{"formula": "CaCO3 (calcite, 100 g load)", "source": "measured", "Knoop hardness [kgf/mm²]": 135}
{"formula": "ZrN", "source": "measured", "Knoop hardness [kgf/mm²]": 1510}